Laboratory data

BeAl2O4 (at 589 nm, chrysoberyl, yellow variety, least principal value) | measured | refractive index 1.745
NaH2AsO4(H2O) (single listed value) | measured | refractive index 1.5535
KHo(SO4)2(H2O) (P21/c, at 591 nm, least principal value, 298 K) | measured | refractive index 1.552
Al2O3 (at 589 nm, corundum, single listed index) | measured | refractive index 1.77
UO3(H2O)2 (Pbca, at 589 nm, paraschoepite, greatest principal value) | measured | refractive index 1.77
KBH4 (Fm-3m, face-centred cubic) | measured | refractive index 1.49
CuFe2(PO4)2(OH)2 (P21/c, at 598 nm, hentschelite, middle principal value) | measured | refractive index 1.848
Be2SiO4 (at 589 nm, phenakite, greatest principal value) | measured | refractive index 1.671
Ni (film, at 550 nm, indicative, varies with preparation) | measured | refractive index 1.868
Ca2SiO4 (at 589 nm, α, in the basal plane) | measured | refractive index 1.724
KMg3(AlSi3O10)(OH)2 (C2/m, at 589 nm, phlogopite, middle principal value) | measured | refractive index 1.6
MgSiO3 (at 589 nm, enstatite (orthorhombic), natural mineral, low-iron end, middle principal value) | measured | refractive index 1.659
Ca2(SO4)(CO3)(H2O)4 (Pbcn, at 589 nm, rapidcreekite, least principal value) | measured | refractive index 1.516
PbF2 (at 400 nm, cubic) | measured | refractive index 1.818
YbF3 (at 14000 nm) | measured | refractive index 1.32
(NH4)4P2O7 (C2/c, at 589 nm, least principal value) | measured | refractive index 1.514